Experimental results

| composition | Pockels coefficient [pm/V], experimental |
|---|---|
| Ba2NaNb5O15 (at 633 nm, r33, clamped) | 29 |
| ZnTe (at 10600 nm, cubic, point group -43m, r41, 298 K) | 3.9 |
| BaTiO3 (tetragonal perovskite, r42 = r51) | 1640 |
| Bi12SiO20 (cubic 23, r41) | 5 |
| KH2PO4 (r41, sign uncertain) | 8.6 |
| NH4H2PO4 (at 550 nm, r63, 298 K) | 8.56 |
| AgGaS2 (at 632.8 nm, r63, unclamped, low frequency, 298 K) | 3 |
| KSr2Nb5O15 (at 633 nm, rc, unclamped) | 130 |
| ZnS (at 3390 nm, zincblende, r41, clamped) | 1.4 |
| LiNbO3 (at 633 nm, r33, clamped, at 100 MHz, single domain) | 28 |
| KH2PO4 (at 546 nm, tetragonal -42m, r41, unclamped) | 8.77 |
| KH2PO4 (-42m, r63, unclamped (low frequency)) | -10.5 |